Reported measurements

- Se: cohesive energy (measured) 54.3 kcal/mol
- MnBr2 (P-3m1, CdI2 type): cohesive energy (measured) 209.4 kcal/mol
- Cu (heat of sublimation, 298 K): cohesive energy (measured) 81.2 kcal/mol
- Xe (Fm-3m, fcc, heat of sublimation): cohesive energy (measured) 3.57 kcal/mol
- Na (enthalpy of formation of gaseous atoms, 298 K): cohesive energy (measured) 25.8 kcal/mol
- Mn (heat of sublimation at 25 C, 298 K): cohesive energy (measured) 67 kcal/mol
- Rb: cohesive energy (measured) 19.64 kcal/mol
- Nb (latent heat of sublimation): cohesive energy (measured) 185 kcal/mol